Measured properties

compound	monoclinic angle β (experimental) [°]
K5(UO2)2F9 (monoclinic)	101.2
NH4ZnBP2O8 (monoclinic)	91.024
CuAg7HgPb7Sb24S48 (andreadiniite)	90.029
Zn2P2O7 (α, I2/c setting)	106.35
Ni53Mn12.5Fe12.5Ga22 (14M (7R) monoclinic martensite, 300 K)	93.36
CrI2 (monoclinic)	115.6
MnHo4S7 (monoclinic, Y5S7 type)	105.48
Zn(N3)2(H2O)2.5	90.16
SrFeF5 (SrFeF5 type)	95.4
TlGaSnSe4 (monoclinic)	97.164
Rb3BP2 (monoclinic)	110.53
KGa(PO3)4 (monoclinic)	101.04
Cs(NbO)P2O7	95.42
Hg2ClO (terlinguaite)	106
V6O13 (monoclinic, low-temperature, below the 151 K transition)	100.96
Mg5(OH)2(CO3)4(H2O)4 (hydromagnesite)	90